Ta4.5Si (hexagonal) was studied experimentally, and its melting point equals 2510 °C.
HgCl was studied experimentally, and its melting point equals 500 °C.
U3Si2 (congruent) was studied experimentally, and its melting point equals 1665 °C.
As measured, Au0.111Zn0.889 (ε) is found to have a melting point of 490 °C.
As measured, HNO3(H2O)3 (solid) is found to have a melting point of -18 °C.
CsAlCl4 (congruent) was studied experimentally, and its melting point equals 364 °C.
MnAlCl5 (incongruent) was studied experimentally, and its melting point equals 185 °C.
F2O2 (solid) was studied experimentally, and its melting point equals -154 °C.
As measured, Cs2CdBr4 is found to have a melting point of 457 °C.
As measured, Na2B4O7 is found to have a melting point of 740 °C.
As measured, HfO2 (cubic) is found to have a melting point of 2812 °C.
AsSbS3 (getchellite) was studied experimentally, and its melting point equals 345 °C.
As measured, Th3Ge2 (P4/mbm, Th3Si2 type) is found to have a melting point of 1800 °C.
Ni3Ta was studied experimentally, and its melting point equals 1543 °C.
As measured, SeO2 (under pressure in closed vessel, sublimes at 315 C) is found to have a melting point of 340 °C.
As measured, Ti2P (incongruent (peritectic)) is found to have a melting point of 1920 °C.
NbF5 was studied experimentally, and its melting point equals 81.6 °C.
Ag3AsS3 (R3c, proustite, solidified melt sample) was studied experimentally, and its melting point equals 472 °C.
As measured, LiH (cubic) is found to have a melting point of 692 °C.
As measured, V2O5 (Pmn21) is found to have a melting point of 658 °C.
As measured, FeSi2 (approximate) is found to have a melting point of 1212 °C.
As measured, Cu2GeS3 (diamond type) is found to have a melting point of 948 °C.
Ti (β, bcc) was studied experimentally, and its melting point equals 1668 °C.
As measured, SrBr2(H2O)6 is found to have a melting point of 88.2 °C.
Cd(ClO4)2(H2O)6 was studied experimentally, and its melting point equals 129.4 °C.
LaNbO4 (fergusonite) was studied experimentally, and its melting point equals 1620 °C.
Yb2O3 (freezing point) was studied experimentally, and its melting point equals 2355 °C.
S (monoclinic) was studied experimentally, and its melting point equals 115.2 °C.
CrSb was studied experimentally, and its melting point equals 1125 °C.
NaFe(MoO4)2 (approximate value) was studied experimentally, and its melting point equals 670 °C.
NaPO3 (sodium hexametaphosphate) was studied experimentally, and its melting point equals 616 °C.
Cu2O was studied experimentally, and its melting point equals 1227 °C.